Measured properties

compound & method & unit cell \\
\hline
VO2 (P42/mnm, rutile, metallic phase, above 340 K) & experiment & a = 4.555 Å, c = 2.851 Å \\
K2ReF8 (orthorhombic) & experiment & a = 8.7 Å, b = 6.03 Å, c = 12.5 Å \\
PbI2 (P-3m1, CdI2 type (C6)) & experiment & a = 4.59 Å \\
LaIrGe3 & experiment & a = 4.434 Å, c = 10.064 Å \\
Ca4Be2Al2Si9O26(OH)2 (bavenite) & experiment & a = 23.19 Å, b = 5.005 Å, c = 19.39 Å \\
Cu2(NH4)2P6O18(H2O)8 & experiment & a = 7.413 Å, b = 9.234 Å, c = 9.634 Å \\
HPF6(H2O)6 (Im-3m, powder, body-centred cubic) & experiment & a = 7.678 Å \\
LiNb3O8 (monoclinic) & experiment & a = 15.262 Å, b = 5.033 Å, c = 7.457 Å \\
(Tl0.65Hg0.35)2Sr2Ca2Cu3O9.65 (I4/mmm, polycrystal, 2223, nominal composition, as-prepared; refined cation composition differs, 298 K) & experiment & a = 3.813 Å, c = 34.723 Å \\
K3BAs2 (monoclinic) & experiment & b = 9.109 Å \\
Sm3S4 (I-43d, Th3P4 type, stoichiometric) & experiment & a = 8.521 Å \\
CaO & experiment & a = 4.812 Å \\
Ni (Fm-3m, fcc) & experiment & a = 3.518 Å \\
SrO2 (tetragonal) & experiment & a = 5.03 Å, c = 6.563 Å \\
K2CuCl4(H2O)2 (P42/mnm, tetragonal (H4_1)) & experiment & a = 7.454 Å, c = 7.909 Å \\
(SnSe)1.15(V1.22Se2)3 (film, SnSe sublattice of misfit layer compound) & experiment & a = 5.951 Å \\
SrB6O10(H2O)2 (veatchite) & experiment & a = 20.81 Å, b = 11.74 Å \\
Cs2VF6 (Fm-3m, K2PtCl6 type) & experiment & a = 9.03 Å \\
Na2ThF6 (δ, hexagonal) & experiment & a = 6.14 Å, c = 7.36 Å \\
CuInGeS4 (cubic) & experiment & a = 10.55 Å \\
AlN (P63mc, film, wurtzite, epitaxial layer on SiC) & experiment & a = 3.11 Å, c = 4.98 Å \\
SmNi3FeB (P6/mmm, 298 K) & experiment & a = 5.061 Å, c = 6.948 Å \\
NaNdSiO4 (nepheline type) & experiment & a = 10.89 Å, c = 8.85 Å \\
CrAl2S4 (Fd-3m, spinel) & experiment & a = 9.904 Å \\